Values from experiment

TlI (at 589 nm, 298 K) | measured | refractive index 2.8
HgTe | measured | refractive index 3.7
Pb3CuCl2O2(OH)2 (at 589 nm, chloroxiphite, single tabulated index) | measured | refractive index 2.2
Be3Al2Si6O18 (at 589 nm, beryl, hydrothermal synthetic emerald, Cr-doped, in the basal plane) | measured | refractive index 1.6
CaCO3 (R-3c, at 589 nm, calcite, least principal value) | measured | refractive index 1.5
Mg2Al4Si5O18 (at 589 nm, cordierite, middle principal value) | measured | refractive index 1.5
Si (amorphous, film) | measured | refractive index 4
Na2WO4(H2O)2 (at 589 nm, middle principal value) | measured | refractive index 1.6
NaH2PO4(H2O) | measured | refractive index 1.5
Pb4Cu(SO4)2(OH)6 (at 589 nm, chenite, least principal value) | measured | refractive index 1.9
AgCl (at 600 nm, face centered cubic) | measured | refractive index 2.1
Al2O3 (R-3c, sapphire, green light, in the basal plane) | measured | refractive index 1.8